Experimental results

When U (depleted uranium) is measured, the density is 19.16 g/cm³.